Values from experiment

By experiment, one obtains for CaLa2Si2O8 (at 589 nm, hexagonal, in the basal plane) a refractive index of 1.88.

By experiment, one obtains for Mg(OH)2 (at 589 nm, brucite, single listed index) a refractive index of 1.559.

By experiment, one obtains for NiTh(NO3)6(H2O)8 (at 589 nm, middle principal value) a refractive index of 1.547.

Measurements on Tl2Mg(SO4)2(H2O)6 (at 589 nm, least principal value) yield a refractive index of 1.5705.

Measurements on BaZnF4 (at 1060 nm, middle principal value) yield a refractive index of 1.507.

By experiment, one obtains for LiIO3 (at 457.9 nm, along c, 298 K) a refractive index of 1.7633.

By experiment, one obtains for CaB2Si2O8 (at 535 nm, danburite, middle principal value) a refractive index of 1.6366.

By experiment, one obtains for K2PtI2(NO2)2(H2O)2 (at 589 nm, in the basal plane) a refractive index of 1.7909.

Measurements on Ca4Al2Fe2O10 (brownmillerite) yield a refractive index of 2.01.

Measurements on Mn3O4 (at 589 nm, hausmannite) yield a refractive index of 2.46.

Measurements on WO3 (mean of principal indices, 298 K) yield a refractive index of 2.5.

Measurements on CaTiSiO5 (C2/c, at 589 nm, titanite, middle principal value) yield a refractive index of 1.8886.

By experiment, one obtains for FeSO4OH (at 589 nm, least principal value) a refractive index of 1.783.

Measurements on Ag3AsS3 (at 587.6 nm, proustite, along c, 293 K) yield a refractive index of 2.7896.

Measurements on NaCl (Fm-3m, at 74000 nm, rock salt) yield a refractive index of 3.52.

Measurements on LiNbO3 (at 589 nm, trigonal, along c) yield a refractive index of 2.21.